Researchers measured C (film, diamond, CVD polycrystalline film) and found that its zone-centre TO phonon is 1332 cm⁻¹.
Researchers measured BN (F-43m, zincblende, 298 K) and found that its zone-centre TO phonon is 1065 cm⁻¹.
Researchers measured In0.38Ga0.62As (F-43m, film, zincblende, GaAs-type mode, 298 K) and found that its zone-centre TO phonon is 266 cm⁻¹.
Researchers measured CdS (P63mc, wurtzite, E1, in the basal plane, 290 K) and found that its zone-centre TO phonon is 240 cm⁻¹.
Researchers measured CaF2 (Fm-3m, fluorite, 80 K) and found that its zone-centre TO phonon is 267 cm⁻¹.
When NiO (Fm-3m, rock-salt) is measured, the zone-centre TO phonon is 390 cm⁻¹.
When CdSe0.5Te0.5 (P63mc, wurtzite, CdTe-like mode, average of A1 and E1, 300 K) is measured, the zone-centre TO phonon is 144 cm⁻¹.
When ZnSe (F-43m, zincblende, 298 K) is measured, the zone-centre TO phonon is 207 cm⁻¹.
When Ge (Fd-3m, diamond, degenerate with LO) is measured, the zone-centre TO phonon is 300 cm⁻¹.
Researchers measured SrCl2 (Fm-3m, fluorite, F1u mode) and found that its zone-centre TO phonon is 141 cm⁻¹.
Researchers measured NH4Cl (Phase II (disordered CsCl type), T2 mode persisting in disordered phase, 300 K) and found that its zone-centre TO phonon is 171 cm⁻¹.
Researchers measured CdTe (film, approximate, Te-rich growth, solar cell film) and found that its zone-centre TO phonon is 142 cm⁻¹.
Researchers measured GaN (P63mc, wurtzite, E1) and found that its zone-centre TO phonon is 560.7 cm⁻¹.
Researchers measured CaO and found that its zone-centre TO phonon is 295 cm⁻¹.
Researchers measured PbS and found that its zone-centre TO phonon is 70 cm⁻¹.
Researchers measured CdO (cubic) and found that its zone-centre TO phonon is 270 cm⁻¹.